compound, source, unit cell
BaGa2As2 (200 K), measured, "a = 7.495 Å, b = 9.901 Å, c = 7.643 Å"
"Bi2Ca8(PO4)6O2 (P63/m, apatite)", measured, "a = 9.461 Å, c = 6.95 Å"